| compound | superconducting temperature [K], lab-measured |
|---|---|
| Rb3C60 | 28 |
| Ir0.37Nb0.63 (P42/mnm, D8b) | 2.4 |
| Tl0.5Pb0.5Sr2Ca2Cu3O9 (nominal formula, oxygen content slightly off-stoichiometric (y unspecified)) | 120 |
| Sn (zero magnetic field) | 3.7 |
| Nb3Sn (film, sputtered on sapphire) | 18 |
| Tl2Ba2Ca2Cu3O10 (Tl-2223) | 122 |
| Bi2Sr2CuO6 (optimal Tc, nominal oxygen content) | 10 |
| Cs0.20WO3 (hexagonal tungsten bronze, onset) | 6.7 |
| Ta5Mo5W35Re35Ru20 (tetragonal) | 4.8 |
| Bi1.8Pb0.2Sr2CuO6 (2201, oxygen content unspecified (Oy)) | 10 |
| Mo3C2 (complex hexagonal, transition midpoint) | 8 |
| PbSr2CaCu2O7 | 70 |